Researchers measured Ti0.884Zr0.116 (well-annealed alloy, provisional value, 400 K) and found that its linear thermal expansion coefficient is 8.8 10⁻⁶/K.
Researchers measured ZrBe13 (polycrystal, 300 to 1755 K) and found that its linear thermal expansion coefficient is 17.6 10⁻⁶/K.
When Nd2Ce2O7 (373 to 1523 K) is measured, the linear thermal expansion coefficient is 13 10⁻⁶/K.
Researchers measured LiNbO3 (linear term, along c) and found that its linear thermal expansion coefficient is 7.5 10⁻⁶/K.
Researchers measured KGd(WO4)2 (C2/c, along g (optical indicatrix axis)) and found that its linear thermal expansion coefficient is 17 10⁻⁶/K.
Researchers measured Al2O3 (R-3c, ceramic, corundum, 99.5 wt% alumina, commercial substrate, 298 to 1073 K) and found that its linear thermal expansion coefficient is 7.6 10⁻⁶/K.
Researchers measured Mo3Si (Pm-3n, A15, 298 to 773 K) and found that its linear thermal expansion coefficient is 5.69 10⁻⁶/K.
Researchers measured Lu (P63/mmc, hcp, along c, 273 to 301 K) and found that its linear thermal expansion coefficient is 19 10⁻⁶/K.
Researchers measured Fe3O4 (Fd-3m, inverse spinel, 1273 K) and found that its linear thermal expansion coefficient is 22.85 10⁻⁶/K.
Researchers measured Ag3AsS3 (R3c, proustite, along c, 300 K) and found that its linear thermal expansion coefficient is 12 10⁻⁶/K.
Researchers measured Sm (α, along c, 298 K) and found that its linear thermal expansion coefficient is 19 10⁻⁶/K.
Researchers measured NbC0.97 (polycrystal, 290 to 2773 K) and found that its linear thermal expansion coefficient is 8.5 10⁻⁶/K.
When Re (800 K) is measured, the linear thermal expansion coefficient is 6.8 10⁻⁶/K.
Researchers measured Yb2Si2O7 (ceramic, 298 to 1723 K) and found that its linear thermal expansion coefficient is 3.91 10⁻⁶/K.
When YPO4 (I41/amd, zircon, 293 to 1273 K) is measured, the linear thermal expansion coefficient is 6.2 10⁻⁶/K.
Researchers measured GaP (F-43m, zincblende) and found that its linear thermal expansion coefficient is 4.89 10⁻⁶/K.
When LiCl (273 K) is measured, the linear thermal expansion coefficient is 43 10⁻⁶/K.
Researchers measured Hf (97.0 wt% Hf) and found that its linear thermal expansion coefficient is 6 10⁻⁶/K.
Researchers measured Th (mean from 20 °C, 293 to 1073 K) and found that its linear thermal expansion coefficient is 11.7 10⁻⁶/K.
Researchers measured GaSe (along c, 300 K) and found that its linear thermal expansion coefficient is 9.15 10⁻⁶/K.
When TaC (Fm-3m, NaCl type) is measured, the linear thermal expansion coefficient is 6.3 10⁻⁶/K.
When Mg is measured, the linear thermal expansion coefficient is 26.1 10⁻⁶/K.
Researchers measured Cu (fcc, 293 K) and found that its linear thermal expansion coefficient is 16.42 10⁻⁶/K.
When Ca0.6Mg0.4Zr4(PO4)6 (ceramic, NZP type, bulk average over axes, 298 to 1023 K) is measured, the linear thermal expansion coefficient is 0.48 10⁻⁶/K.